- In (bulk): melting point (measured) 157 °C
- KCdF3 (congruent): melting point (measured) 970 °C
- Au: melting point (measured) 1070 °C
- NaCN: melting point (measured) 564 °C
- Cr3C2 (Pnma, D5_10): melting point (measured) 1810 °C
- Mg(NO2)2(H2O)6: melting point (measured) 29.5 °C
- PbS (NaCl type): melting point (measured) 1114 °C
- TaB2 (P6/mmm, AlB2 type): melting point (measured) 3040 °C
- Li3Hg: melting point (measured) 375 °C
- LiNH2: melting point (measured) 380 °C
- Sn (white): melting point (measured) 231.9 °C
- H2NOH(HClO4) (orthorhombic): melting point (measured) 88 °C